Experiments find that C (Fd-3m, at 500 nm, diamond, type IIa, 298 K) has a refractive index of 2.432.
Experiment gives NaAl2(AlSi3O10)(OH)2 (at 589 nm, paragonite, single value listed for anisotropic crystal) a refractive index of 1.6.
Experiment gives KMgSO4Cl(H2O)3 (C2/m, at 589 nm, kainite, middle principal value) a refractive index of 1.505.
Experiments find that Pb0.88La0.08Ti0.35Zr0.65O3 (at 550 nm, cubic, in cubic state) has a refractive index of 2.45.
Experiment gives BP (F-43m, at 496 nm, zincblende, 298 K) a refractive index of 3.3.
Experiment gives NH4H2PO4 (visible, at 590 or 630 nm, in the basal plane) a refractive index of 1.52.
Experiment gives Be2SiO4 (R-3, at 589 nm, phenakite, relative to air, along c) a refractive index of 1.6698.
Experiment gives PbMoO4 (at 1083 nm, along c, 292.65 K) a refractive index of 2.2027.
Experiment gives Zn2PO4(OH) (at 589 nm, tarbuttite, greatest principal value) a refractive index of 1.713.
Experiment gives TlBr0.457I0.543 (at 643.8 nm, 288 K) a refractive index of 2.567.
Experiments find that TiO2 (P42/mnm, at 1530 nm, rutile, fully oxidized, in the basal plane) has a refractive index of 2.451.
Experiment gives BaTiO3 (tetragonal perovskite, in the basal plane) a refractive index of 2.39.
Experiment gives K2PtCl4 (at 589 nm, tetragonal, greatest principal value) a refractive index of 1.67.
Experiment gives SiO2 (at 589 nm, high-temperature quartz, high-temperature form, along c) a refractive index of 1.54.
Experiments find that PbSe (at 25000 nm) has a refractive index of 4.49.
Experiments find that Ga(OH)3 (at 589 nm) has a refractive index of 1.736.
Experiment gives MnAl2Si2O6(OH)4 (at 589 nm, carpholite, greatest principal value) a refractive index of 1.64.
Experiment gives KNO3 (at 589 nm, orthorhombic, least principal value) a refractive index of 1.3327.
Experiments find that Al2Si2O5(OH)4 (at 589 nm, kaolinite, anisotropic crystal) has a refractive index of 1.56.
Experiment gives BeO (at 589.3 nm, in the basal plane) a refractive index of 1.7185.
Experiments find that Mn2Cl(OH)3 (at 589 nm, kempite, greatest principal value) has a refractive index of 1.698.
Experiment gives Na8Ca3O2(SiO3)5 (at 589 nm) a refractive index of 1.62.
Experiments find that H2Ca5(AsO4)4(H2O)4 (at 589 nm, sainfeldite, middle principal value) has a refractive index of 1.61.
Experiment gives KFe3(SO4)2(OH)6 (at 589 nm, middle principal value) a refractive index of 1.82.